Reported measurements

| formula | density [g/cm³], measured |
|---|---|
| Co (initial density of shock-wave sample) | 8.82 |
| TlBr (Pm-3m, CsCl type) | 7.56 |
| Er (hexagonal, 298 K) | 9.07 |
| Fe4P2S2O17(H2O)12 (destinezite, triclinic, from X-ray cell) | 2.35 |
| NaBi (P4/mmm) | 6.65 |
| Cu6Hg0.92GeS5.92 (cubic, calculated from X-ray cell) | 5.494 |
| WC (X-ray (theoretical) density) | 15.77 |
| C (amorphous, film, tetrahedral amorphous carbon, 1000 A film, pulsed laser deposited at 27 J/cm2) | 3.08 |
| NiPtBr6(H2O)6 | 3.715 |
| Lu2SiO5 (Ce,Ca-doped scintillator) | 7.4 |
| NaMnFe2(PO4)3 (C2/c, alluaudite, calculated from X-ray cell) | 3.62 |
| CoAsS (Pa-3, cobaltite) | 6.3 |
| TeI4 (I41/amd, tetragonal) | 5.7 |
| Cu2NiSn3S8 (cubic) | 4.85 |
| CaSiO3 (wollastonite, specific gravity) | 2.9 |
| Xe (solid, 130 K) | 3.64 |
| K3CoF6 (Fm-3m, cubic) | 3.11 |
| Nd2Pb3Sn3S12 (orthorhombic, calculated from lattice parameters) | 5.952 |
| CdSe (F-43m, zincblende, 300 K) | 5.655 |
| S (rhombic) | 2.1 |
| RbClO3 (R3m) | 3.19 |
| Ca2VO4Cl (spodiosite type, orthorhombic) | 3.07 |
| Fe2SiO4 (fayalite) | 4.33 |
| Sn4.11Bi22.60Se38 (monoclinic, calculated from X-ray cell) | 7.2558 |